Reported measurements

| composition | density [g/cm³], lab-measured |
|---|---|
| Ag2Se (cubic) | 8 |
| MnSi | 5.826 |